Laboratory data

- NbSi2 (P6222, at 12398 nm, C40, along c): refractive index (experimental) 6.096
- Mg3ClB7O13 (at 589 nm, boracite, orthorhombic, single listed value): refractive index (experimental) 1.66
- Ca2Fe2Si5O14(OH) (P-1, at 589 nm, babingtonite, least principal value): refractive index (experimental) 1.72
- Al2O3 (sapphire, infrared window data): refractive index (experimental) 1.74
- Ca(N3)2(N2H4)2 (at 589 nm, least principal value): refractive index (experimental) 1.583
- Bi2OPO4OH (at 589 nm, least principal value): refractive index (experimental) 2.05
- Mn7SbAsO12 (Imma, at 589 nm, manganostibite, middle principal value): refractive index (experimental) 1.95
- CaSiO3 (at 589 nm, pseudo-wollastonite, middle principal value): refractive index (experimental) 1.611
- TiO2 (P42/mnm, rutile, pigment): refractive index (experimental) 2.71
- ZnS (at 2200 nm, Irtran 2): refractive index (experimental) 2.26
- MnFe2(PO4)2(OH)2(H2O) (at 589 nm, kryzhanovskite, least principal value): refractive index (experimental) 1.79
- CaFeSi2O6 (C2/c, at 589 nm, hedenbergite, least principal value): refractive index (experimental) 1.745
- PbO (Pbcm, at 671 nm, massicot (orthorhombic), least principal value): refractive index (experimental) 2.51
- Ag3AsS3 (at 587.6 nm, proustite, along c, 293 K): refractive index (experimental) 2.7896
- ZnS (at 500 nm, CVD material, 298 K): refractive index (experimental) 2.42
- MgSiO3 (at 589 nm, enstatite, single listed value): refractive index (experimental) 1.66
- CsTm(SO4)2(H2O)4 (P21/c, at 665 nm, least principal value): refractive index (experimental) 1.534
- Rb2Mn2(SO4)3 (P213, langbeinite): refractive index (experimental) 1.59
- Rb2Mn(SO4)2(H2O)6 (at 589 nm, Tutton's salt, least principal value): refractive index (experimental) 1.4767
- Au (at 508 nm): refractive index (experimental) 0.908
- As2Se3 (amorphous, at 5000 nm): refractive index (experimental) 2.7796
- ZrTe2 (at 589 nm, middle principal value): refractive index (experimental) 3.13
- MgSiO3 (at 589 nm, enstatite, mean of principal indices): refractive index (experimental) 1.66
- ZnO (P63mc, at 400 nm, wurtzite, along c): refractive index (experimental) 2.23